Laboratory data

formula, source, band gap [eV]
"RbI (film, absorption shoulder assigned to onset of band-to-band transitions, optical absorption)", experimental, 6.1
"Al2O3 (film, atomic layer deposited, gap lower than annealed)", experimental, 7.0
"Zn2GeO4 (R-3, willemite)", experimental, 4.6
Lu2SiO5 (Ce-doped scintillator), experimental, 6.0
KSmGeSe4 (monoclinic), experimental, 2.2
"HgS (α, trigonal, direct, 300 K)", experimental, 2.1
"LaMnO3 (approximate value, photoelectron spectroscopy)", experimental, 1.3
"ZnS (direct, 300 K)", experimental, 3.5
"InAs (cubic, direct, 4.2 K)", experimental, 0.4
GaSb (300 K), experimental, 0.7
"AlN (adamantine, 300 K)", experimental, 6.2
ZnS, experimental, 3.7
"Si (indirect, 77 K)", experimental, 1.2
"ZnTe (F-43m, zincblende)", experimental, 2.4
"ZnGa2Se4 (approximate, 298 K)", experimental, 2.2
"In2S3 (film, 50 nm thick, atomic layer deposited at 210 C)", experimental, 2.7
TlInGe2Se6 (trigonal), experimental, 2.4
HfO2 (approximate value), experimental, 6.0
Si (diamond), experimental, 1.1
"GdB66 (thermal gap from intrinsic conductivity, electrical conductivity vs temperature)", experimental, 0.9
"CdTe (polycrystal, direct, optical)", experimental, 1.4
"GaN (P63mc, wurtzite)", experimental, 3.5
In0.7Ga0.3As, experimental, 0.6
"GaP (F-43m, zincblende, indirect, 300 K)", experimental, 2.3
"CuGaTe2 (p-type, 300 K)", experimental, 1.2
"InAs (extrapolated to 0 K, Varshni fit, 0 K)", experimental, 0.4
BN (indirect), experimental, 6.0
AgNbO3, experimental, 2.9
GaSb (300 K), experimental, 0.8
"BN (hexagonal, bulk)", experimental, 6.0
"In0.52Al0.48As (film, approximate, lattice-matched to InP)", experimental, 1.4
"PbS (Fm-3m, NaCl type)", experimental, 0.4